{"formula": "Sb2Se3 (Pnma, orthorhombic)", "source": "lab-measured", "band gap [eV]": 1.1}
{"formula": "ZnS (P63mc, wurtzite, direct, 298 K)", "source": "lab-measured", "band gap [eV]": 3.6}
{"formula": "InN (P63mc, film, 6e+18 carriers per cm³, wurtzite, n-type, renormalised gap, Burstein-Moss shift removed, residual strain, spectroscopic ellipsometry)", "source": "lab-measured", "band gap [eV]": 0.6}
{"formula": "Rb2CdSn2S6 (monoclinic)", "source": "lab-measured", "band gap [eV]": 2.9}
{"formula": "CuGa5S8 (amorphous, film, spray-pyrolysed)", "source": "lab-measured", "band gap [eV]": 2.0}
{"formula": "PbSnF4 (Fm-3m, fluorite, quenched to room temperature)", "source": "lab-measured", "band gap [eV]": 3.5}
{"formula": "SnO (indirect, approximate)", "source": "lab-measured", "band gap [eV]": 1.0}
{"formula": "Al0.48In0.52As (zincblende)", "source": "lab-measured", "band gap [eV]": 1.4}
{"formula": "Cs2SnS14", "source": "lab-measured", "band gap [eV]": 2.4}
{"formula": "CdSe (P63mc, wurtzite, direct, centre of gravity of split valence bands)", "source": "lab-measured", "band gap [eV]": 1.8}
{"formula": "C (extrapolated to 0 K, 0 K)", "source": "lab-measured", "band gap [eV]": 5.5}
{"formula": "SiC (P63mc, 6H, 4.2 K)", "source": "lab-measured", "band gap [eV]": 3.0}